Experimental results

| formula | work of adhesion [J/m²], lab-measured |
|---|---|
| C (graphite, liquid metal, with Ce, 1363 K) | 1.53 |
| C (graphite, liquid alloy, with Cu0.898Cr0.102, 1523 K) | 2.62 |
| Al2O3 (liquid metal containing 0.475 at.% dissolved oxygen, approximate, with Ni) | 0.95 |
| C ((111) face, diamond, liquid metal, polished face, roughness Ra 0.010 um, with Ag, 1373 K) | 0.275 |
| Au (adhered layer is graphene, not a metal; Au pillar array, with C) | 0.45 |
| Al2O3 (α, liquid metal, approximate value, with Al) | 0.9 |
| C (graphite, liquid metal, MPG-6 graphite, roughness Ra 0.100 um, with Ag, 1373 K) | 0.358 |
| Y2O3 (liquid metal, oxygen partial pressure 1e-23 Pa, strongly hypostoichiometric oxide Y2O(3-x), with U, 1673 K) | 2.585 |
| BN (cubic, liquid metal, in vacuum, with Sn, 1373 K) | 0.115 |
| TiC (ceramic, liquid metal, reactive wetting, after 120 min in argon, with Al0.9957Cu0.0043, 1073 K) | 1.314 |
| ZrO2 (liquid metal, with Ag) | 0.43 |
| SiC (liquid metal with 0.3 at% Si, with Sn, 1297 K) | 0.198 |